composition, source, Young's modulus [GPa]
"BaTiO3 (ceramic, poled ceramic, along poling axis)", measured, 106
"TiC (carbon-deficient, C/Ti 0.91, 298 K)", measured, 448
Mo (drawn wire), measured, 324
"SiC (polycrystal, CVD material, 1210 K)", measured, 370
"Ti (P63/mmc, polycrystal, α, hcp, texture-free, 298 K)", measured, 115
"Nb3Sn (Pm-3n, polycrystal, A15, reacted layer, about 1-2 at.% Cu, slightly Sn-poor, 300 K)", measured, 130
"Sr8Ga16Ge30 (clathrate, 298 K)", measured, 91.1
"Al2O3 (ceramic, substrate ceramic, density 3.76 g/cm3)", measured, 330
"Ti3SnC2 (polycrystal, 312 MAX phase, 3 mN load, grains in multiphase sample, histogram peak)", measured, 245
"Mo (polycrystal, 99.95% pure rolled sheet)", measured, 317
"Fe (α, along [111])", measured, 284.39
"(ZrO2)0.97(Y2O3)0.03 (ceramic, sintered, density 5.966 g/cm3)", measured, 210
"Cu (electrolytic tough pitch, cold worked, 298 K)", measured, 122
"BN (F-43m, zincblende)", measured, 833
"Sb (R-3m, α-As type)", measured, 54.4
Zr55Mo30Si15 (amorphous), measured, 125